As measured, Co1.16Fe1.84O4 (spinel, self-diffusion, for Co, 1453 K) is found to have a diffusion coefficient of 2.5e-10 cm²/s. As measured, Cu2O (oxygen pressure 5e-4 atm, for O, 1085 K) is found to have a diffusion coefficient of 1e-11 cm²/s.